Reported measurements

formula, source, standard entropy [J/(mol K)]
"PbSO4 (anglesite, 298.15 K)", experimental, 148.57
"Li2O (cubic, 298 K)", experimental, 37.7
Ga (orthorhombic), experimental, 41
"SrF2 (cubic, 298 K)", experimental, 82.1
Fe2B (298 K), experimental, 56.7
MnO (298 K), experimental, 59.86
Cs2CO3 (298 K), experimental, 204
"BeAl2O4 (Pnma, chrysoberyl, 298 K)", experimental, 66.3